compound & method & thermal conductivity [W/(m K)] \\
\hline
Ni (99.99%, annealed, 100 K) & experiment & 150 \\
Cd (473 K) & experiment & 99 \\
ThO2 (0% porosity, 1673 K) & experiment & 2.5 \\
PbSe (300 K) & experiment & 1.7 \\
Pt (fcc, 298 K) & experiment & 71.6 \\
Co (polycrystal, 400 K) & experiment & 84.8 \\
Cr (573 K) & experiment & 82 \\
CoSb3 (skutterudite, lattice part, 300 K) & experiment & 9 \\
Al2O3 (R-3c, sapphire, 800 K) & experiment & 13 \\
ZrO2 (typical value, 1473.2 K) & experiment & 2.2 \\
NbC (cubic, 1373 K) & experiment & 29 \\
Gd2Zr2O7 (approximate value, 298 K) & experiment & 2.2 \\